Laboratory data

- ZnS (F-43m, zincblende, high-frequency optical limit): refractive index (experimental) 2.24
- CaF2 (polycrystal, at 5000 nm, fluorite): refractive index (experimental) 1.4
- Na2Mg3Al2Si8O22(OH)2 (at 589 nm, glaucophane, middle principal value): refractive index (experimental) 1.645
- LiNbO3 (at 1318 nm, along c): refractive index (experimental) 2.1454